Experimental results

HfSiO4 (I41/amd, zircon) was studied experimentally, and its unit cell equals a = 6.57 Å, c = 5.97 Å.
As measured, Pb2(UO2)3O2(AsO4)2(H2O)5 (hügelite) is found to have a unit cell of a = 31.07 Å, b = 17.3 Å, c = 7.04 Å.
Cu4Sn7S16 (trigonal) was studied experimentally, and its unit cell equals a = 7.38 Å.
(Y0.96Tb0.035Eu0.005)2O3 (film, cubic, approximate, [111]-oriented film on quartz) was studied experimentally, and its unit cell equals a = 10.66 Å.
WO3 (orthorhombic, 753 K) was studied experimentally, and its unit cell equals a = 7.34 Å, b = 7.57 Å, c = 7.75 Å.
MgNd2TiO6 (Pm-3m) was studied experimentally, and its unit cell equals a = 3.9 Å.
SiO2 (β-quartz, high-temperature phase, stable above 573 C) was studied experimentally, and its unit cell equals a = 5.01 Å, c = 5.47 Å.
As measured, Fe (Fm-3m, γ (fcc)) is found to have a unit cell of a = 3.59 Å.
Ca3Ga2N4 (β, tetragonal) was studied experimentally, and its unit cell equals a = 11.21 Å, c = 15.91 Å.
CuS (F-43m, film, zincblende) was studied experimentally, and its unit cell equals a = 5.39 Å.
Cu20Sn6 (near D8_1-3, approximate composition) was studied experimentally, and its unit cell equals a = 7.32 Å, c = 7.85 Å.
NdGaO3 (perovskite, pseudocubic one-formula cell) was studied experimentally, and its unit cell equals a = 3.85 Å.